Q: What unit cell has been measured for Ba2NaNb5O15 (orthorhombic, tungsten bronze type, 298 K)?
A: a = 17.592 Å, b = 17.626 Å, c = 7.99 Å.

Task: give the experimental result for AgAlS2 (I-42d, chalcopyrite, 300 K).
Answer: unit cell a = 5.7 Å

Task: give the experimental result for Ag2HgSnS4 (orthorhombic).
Answer: unit cell a = 8.207 Å

Q: What unit cell has been measured for TbCo3B2 (P6/mmm, 298 K)?
A: a = 5.048 Å.

Q: What unit cell has been measured for NiSe2 (Pa-3, pyrite)?
A: a = 5.96 Å.

Q: What unit cell has been measured for Rh (Fm-3m, fcc, 293 K)?
A: a = 3.797 Å.

Q: What unit cell has been measured for Al3Li (Pm-3m, δ' (L1_2), precipitate in Al-Li alloys)?
A: a = 4.01 Å.

Q: What unit cell has been measured for Li0.5Fe0.5Ga2O4 (spinel)?
A: a = 8.246 Å.

Task: give the experimental result for CaFeO3 (tetragonal perovskite).
Answer: unit cell a = 5.325 Å, c = 7.579 Å

Q: What unit cell has been measured for Fe72.5Nb27.5 (P63/mmc, C14 Laves)?
A: a = 4.81 Å, c = 7.853 Å.

Task: give the experimental result for Bi2Sr1.6La0.4CuO6.
Answer: unit cell a = 5.37 Å, b = 5.4 Å

Q: What unit cell has been measured for NiCo2O4 (Fd-3m, spinel)?
A: a = 8.112 Å.

Task: give the experimental result for Ca14Y5F43 (R-3, tveitite-(Y)).
Answer: unit cell a = 16.699 Å, c = 9.666 Å

Q: What unit cell has been measured for Tm2Sn2O7 (Fd-3m, pyrochlore)?
A: a = 10.33 Å.

Q: What unit cell has been measured for PbAs2S4 (sartorite, pseudocell)?
A: a = 19.52 Å, b = 4.16 Å, c = 7.88 Å.

Q: What unit cell has been measured for K2Ag2Sn2Se6 (tetragonal)?
A: a = 8.173 Å, c = 20.278 Å.

Task: give the experimental result for Zn2Li2P6O18(H2O)10.
Answer: unit cell a = 7.16 Å, b = 9.741 Å, c = 9.928 Å

Task: give the experimental result for Ca (Fm-3m, ccp, 291 K).
Answer: unit cell a = 5.612 Å

Q: What unit cell has been measured for In2Te5 (monoclinic)?
A: a = 4.38 Å, b = 16.11 Å, c = 13.37 Å.

Q: What unit cell has been measured for Ti0.85Os0.15 (Im-3m, bcc)?
A: a = 3.21 Å.

Task: give the experimental result for Sr(N3)2 (orthorhombic, 298 K).
Answer: unit cell a = 11.82 Å, b = 11.47 Å, c = 6.08 Å

Task: give the experimental result for WFeB (TiNiSi type).
Answer: unit cell a = 5.832 Å, b = 3.163 Å, c = 6.811 Å

Q: What unit cell has been measured for SnF2 (α, monoclinic)?
A: a = 13.352 Å, b = 4.91 Å, c = 13.789 Å.

Task: give the experimental result for Fe2O3 (gamma, cubic spinel type).
Answer: unit cell a = 8.339 Å

Q: What unit cell has been measured for CaAl2Si4O12(H2O)4 (laumontite, monoclinic, C-centred cell)?
A: a = 14.9 Å, b = 13.17 Å, c = 7.55 Å.

Task: give the experimental result for Nb0.8Re0.2 (solid solution).
Answer: unit cell a = 3.25 Å

Q: What unit cell has been measured for SmFe6Ge6 (YCo6Ge6 type)?
A: a = 5.135 Å, c = 4.091 Å.

Q: What unit cell has been measured for Cs2SnBr6 (Fm-3m, K2PtCl6 type)?
A: a = 10.8 Å.

Task: give the experimental result for Ti21.6Zr9.5V25.0Pd1.7Cr4.7Ni37.5 (P63/mmc, C14 Laves, phase in two-phase alloy, composition semi-quantitative from EDS).
Answer: unit cell a = 4.93 Å, c = 8.03 Å

Task: give the experimental result for LaF3 (powder, hexagonal, LaF3 type, hexagonal subcell).
Answer: unit cell a = 4.14 Å, c = 7.336 Å

Task: give the experimental result for GaPO4 (trigonal (quartz form), 1023 K).
Answer: unit cell a = 4.973 Å, c = 11.105 Å

Task: give the experimental result for LiTiO2 (Fm-3m, powder, cubic, disordered Li and Ti).
Answer: unit cell a = 4.14 Å